In2O3 (film, 5e+20 carriers per cm³, undoped, pulsed laser deposited at room temperature, Hall) | measured | electron mobility 35 cm²/(V s)
SiC (P63mc, 6H, maximum, 300 K) | measured | electron mobility 360 cm²/(V s)